{"formula": "Sc2O3 (film)", "source": "experimental", "band gap [eV]": 6.5}
{"formula": "Ti2O3 (indirect, approximate value, 298 K)", "source": "experimental", "band gap [eV]": 0.15}
{"formula": "Ga0.51In0.49P (approximate, lattice matched to GaAs)", "source": "experimental", "band gap [eV]": 1.9}
{"formula": "Si0.78Ge0.22", "source": "experimental", "band gap [eV]": 1.0}
{"formula": "LaCuOS (P4/nmm, direct)", "source": "experimental", "band gap [eV]": 3.14}
{"formula": "WO3 (indirect, approximate)", "source": "experimental", "band gap [eV]": 2.7}
{"formula": "Li2Sr6CdGe4S16 (cubic)", "source": "experimental", "band gap [eV]": 3.8}
{"formula": "Si (indirect, zero-temperature value, 0 K)", "source": "experimental", "band gap [eV]": 1.17}
{"formula": "Mg2Sn", "source": "experimental", "band gap [eV]": 0.3}
{"formula": "InP (zinc blende)", "source": "experimental", "band gap [eV]": 1.35}
{"formula": "MgTiO3 (298 K)", "source": "experimental", "band gap [eV]": 3.7}
{"formula": "ZnS (F-43m, zincblende, direct)", "source": "experimental", "band gap [eV]": 3.8}